Reported measurements

As measured, FeSO4(H2O)7 (P21/c, melanterite, 298.15 K) is found to have a formation enthalpy of -3015 kJ/mol.

As measured, ZnTe is found to have a formation enthalpy of -125.6 kJ/mol.

As measured, CdS (298 K) is found to have a formation enthalpy of -144 kJ/mol.

As measured, MnO2 (pyrolusite, β) is found to have a formation enthalpy of -520.03 kJ/mol.